Values from experiment

- Al2O3 (R-3c, sapphire, approximate value): Young's modulus (measured) 420 GPa
- Ta2O5 (film, formed by oxidising Ta2N film in air at 600 C, outer layer slightly oxygen deficient, on sapphire): Young's modulus (measured) 160 GPa